Measured properties

Experiments find that ZrB2 (hot hardness, 873 K) has a not stated hardness of 9 GPa.
Experiment gives ZrB2 (hot hardness, 573 K) a not stated hardness of 12 GPa.